Laboratory data

composition	unit cell (measured)
PuGe2 (I41/amd, ThSi2 type)	a = 4.1 Å
CrAs (MnP type)	a = 3.49 Å, b = 6.22 Å